In the laboratory, Na (β, cI2, for Na-Na, 298 K) shows a bond length of 3.716 Å.
In the laboratory, Th2N2Te (I4/mmm, U2N2Sb type, for Th-N) shows a bond length of 2.38 Å.